compound & method & refractive index \\
\hline
As2S3 (amorphous, at 5000 nm, type B glass) & experiment & 2.4 \\
SiO2 (amorphous, at 7936.5 nm, vitreous silica) & experiment & 0.47 \\
TiO2 (Pbca, at 579 nm, brookite, greatest principal value, 298 K) & experiment & 2.7 \\
Cu (at 1060 nm, 298 K) & experiment & 0.15 \\
SrF2 (at 5000 nm, cubic) & experiment & 1.4 \\
SiO2 (P42/mnm, at 589 nm, stishovite, single value) & experiment & 1.8 \\
CdS (film, at 850 nm) & experiment & 2.4 \\
Al2O3 (at 589 nm, sapphire, 293 K) & experiment & 1.8 \\
AlSb (at 20000 nm, 300 K) & experiment & 3 \\
Sr2CoSi2O7 (at 589 nm, greatest principal value) & experiment & 1.7 \\
Mg6Cr2(OH)16Cl2(H2O)4 (at 589 nm, woodallite, along c) & experiment & 1.5 \\
Na2Mg2(Si2O5)3 (at 589 nm, greatest principal value) & experiment & 1.5 \\
Zn2PO4(OH) (at 589 nm, tarbuttite, least principal value) & experiment & 1.7 \\
NaCl (average index) & experiment & 1.6 \\
Sn (film, at 1500 nm, 78 K) & experiment & 2.1 \\
CdSe (at 800 nm, hexagonal, point group 6mm, in the basal plane) & experiment & 2.6 \\